formula, source, unit cell
VSe2, measured, a = 3.352 Å
Ca21Ga3N17 (monoclinic), measured, "a = 6.29 Å, b = 6.13 Å, c = 18.94 Å"
"RhPb2 (I4/mcm, CuAl2 type)", measured, a = 6.674 Å
Sr2ZnGe2OS6 (tetragonal), measured, a = 9.458 Å
"FeMo (P42/mnm, sigma, D8b)", measured, "a = 9.22 Å, c = 4.81 Å"
Tl6Ge2Te6 (triclinic), measured, c = 10.389 Å
"Y (P63/mmc, α-Y, Mg type)", measured, "a = 3.648 Å, c = 5.732 Å"
"Ca2Al2SiO7(H2O)8 (strätlingite, synthetic)", measured, "a = 5.747 Å, c = 37.64 Å"
"Zn0.99Mn0.01O (P63mc, powder, wurtzite)", measured, "a = 3.249 Å, c = 5.2 Å"
K2CuCl4(H2O)2 (tetragonal), measured, "a = 7.45 Å, c = 7.88 Å"
"NiAs2 (orthorhombic, polymorph with c = 11.42 A)", measured, "a = 5.752 Å, b = 5.822 Å"
"SiO2 (tridymite, hexagonal, above 117 °C)", measured, "a = 5 Å, c = 8.26 Å"
K2PbCu(NO2)6 (J2_1 or related cubic structure), measured, a = 10.6 Å
"Rh2MnAl (Fm-3m, L2_1 Heusler)", measured, a = 6.022 Å
"La2S3 (I-43d, γ, Th3P4 type)", measured, a = 8.723 Å
"LaPt2Ge2 (I4/mmm, CeAl2Ga2 type)", measured, "a = 4.412 Å, c = 9.923 Å"